{"formula": "LiHg (Pm-3m, CsCl type, 298 K)", "source": "lab-measured", "unit cell": "a = 3.29 Å"}
{"formula": "ZnAlS2 (I-42d, chalcopyrite)", "source": "lab-measured", "unit cell": "a = 5.398 Å, c = 10.57 Å"}
{"formula": "Ti0.313Fe0.687 (P63/mmc, C14 (MgZn2 type), 298 K)", "source": "lab-measured", "unit cell": "a = 4.785 Å, c = 7.816 Å"}
{"formula": "HfTe2 (octahedral, metal-rich sample)", "source": "lab-measured", "unit cell": "a = 3.949 Å, c = 6.651 Å"}
{"formula": "Mn1.5VTi0.5O4 (Fd-3m, spinel)", "source": "lab-measured", "unit cell": "a = 8.594 Å"}
{"formula": "Ta (cI2)", "source": "lab-measured", "unit cell": "a = 3.298 Å"}
{"formula": "LaCo0.96Ge2 (CeNiSi2 type)", "source": "lab-measured", "unit cell": "a = 4.309 Å, b = 16.88 Å, c = 4.238 Å"}
{"formula": "Co (P63/mmc, hcp, average of several determinations, 298 K)", "source": "lab-measured", "unit cell": "a = 2.507 Å, c = 4.07 Å"}